Measured properties

## KCl0.205Br0.795 (Fm-3m, rock salt, Hill average from single-crystal constants, 298 K)
Lab-measured results
Poisson's ratio: 0.28